Reported measurements

Measurements on SrCaKNb5O15 (tungsten bronze) yield a ferroelectric Curie temperature of 546 K.